Reported measurements

compound, source, refractive index
"Cu(UO2)2(AsO4)2(H2O)8 (at 589 nm, middle principal value)", experimental, 1.6
"Ca3Cr2(SiO4)0.22(OH)11.12 (powder, at 589 nm, hydrogarnet)", experimental, 1.7
Al (at 700 nm), experimental, 1.6
"CaCO3 (R-3c, at 508 nm, calcite, in the basal plane, 291 K)", experimental, 1.7
RbF (at 750 nm), experimental, 1.4
"InP (F-43m, zincblende, at photon energy near the band gap, 300 K)", experimental, 3.5
"CaSO4 (at 589 nm, soluble anhydrite, least principal value)", experimental, 1.5
"(NH4)4UO2(CO3)3 (at 589 nm, middle principal value)", experimental, 1.6
"Mg3Si2O5(OH)4 (at 589 nm, chrysotile, single value for birefringent crystal)", experimental, 1.6
"CaCO3 (at 633 nm, calcite, in the basal plane)", experimental, 1.7
"CaSiO3 (at 589 nm, greatest principal value)", experimental, 1.7
GaAs (at 25050 nm), experimental, 3.1
"(MgSO4)2(Mg2B2O5)2(H2O)9 (at 589 nm, sulfoborite, mean index)", experimental, 1.5
"Ca2SiO4 (at 589 nm, β, greatest principal value)", experimental, 1.7
"K2PtI2(NO2)2(H2O)2 (at 589 nm, along c)", experimental, 1.7
"CdSe (at 10000 nm, hexagonal, along c)", experimental, 2.4